Reported measurements

Dy (helical antiferromagnetic to paramagnetic) | measured | Néel temperature 178 K
Ho (I) | measured | Néel temperature 131.6 K
Cs2MnCl4(H2O)2 | measured | Néel temperature 1.86 K
NiAs2O6 (approximate) | measured | Néel temperature 30 K